Experimental results

Experiment gives Na (Im-3m, bcc) a bulk modulus of 7.34 GPa.

Experiments find that Ni (paramagnetic-state modulus) has a bulk modulus of 175 GPa.

Experiments find that Cu2O (Pn-3m, cuprite, 298 K) has a bulk modulus of 131 GPa.

Experiment gives TiO2 (polycrystal, tetragonal, isotropic average from single-crystal data, 293 K) a bulk modulus of 206 GPa.